Laboratory data

[measured] Mg (solid): heat capacity = 25.23 J/(mol K)
[measured] NaCl (273 K): heat capacity = 49.8 J/(mol K)
[measured] S (mean over 32-212 F, 273 to 373 K): heat capacity = 24.1 J/(mol K)
[measured] MnAs (298.15 K): heat capacity = 70.2 J/(mol K)
[measured] Pt0.9Ir0.1 (mean over range, 293 to 373 K): heat capacity = 26.3 J/(mol K)
[measured] InP (300 K): heat capacity = 45.2 J/(mol K)
[measured] Sn (β (white tin, tetragonal), 298 K): heat capacity = 27 J/(mol K)
[measured] Ir (mean over temperature range, 285 to 373 K): heat capacity = 26 J/(mol K)
[measured] MnB2 (P6/mmm, hexagonal, 298.15 K): heat capacity = 53.6 J/(mol K)
[measured] Cr2Se3 (γ, 298.15 K): heat capacity = 122.9 J/(mol K)
[measured] CdSe (300 K): heat capacity = 48.8 J/(mol K)
[measured] TaC (298.15 K): heat capacity = 36.8 J/(mol K)
[measured] UO2 (fcc, 298 K): heat capacity = 63.6 J/(mol K)
[measured] SrO (298 K): heat capacity = 44.56 J/(mol K)
[measured] Ta (293 K): heat capacity = 25.01 J/(mol K)
[measured] NiI2 (298.15 K): heat capacity = 77.4 J/(mol K)
[measured] Cu0.66Zn0.34 (brass, 65% Cu-35% Zn, 273 K): heat capacity = 23.7 J/(mol K)
[measured] P (red, V, 298 K): heat capacity = 21.19 J/(mol K)
[measured] NH4H2PO4 (tetragonal): heat capacity = 145 J/(mol K)
[measured] Ca(OH)2 (P-3m1, portlandite, 298 K): heat capacity = 87.49 J/(mol K)
[measured] FeO (298 K): heat capacity = 49.9 J/(mol K)
[measured] PbO2 (273 K): heat capacity = 63.1 J/(mol K)
[measured] ZrB12 (Fm-3m, UB12 type): heat capacity = 116 J/(mol K)
[measured] TaC (298.16 K): heat capacity = 36.74 J/(mol K)